Laboratory data

## KGaOCO3(H2O) (at 589 nm, least principal value)
Lab-measured results
refractive index: 1.565

## BaCe(CO3)2F (at 589 nm, huanghoite, natural mineral, Ce about half of the rare earths, in the basal plane)
Lab-measured results
refractive index: 1.77